LaRhSn
Forbidden gap: 0 eV

Ba₂SnSe₃F₂
Forbidden gap: 2.49 eV

Li₂MgSnSe₄
Forbidden gap: 2.62 eV

Tl₂SnSe₃
Forbidden gap: 1.3 eV

Ba₂SnS₃F₂
Forbidden gap: 3.21 eV

BaHgSnS₄
Forbidden gap: 2.77 eV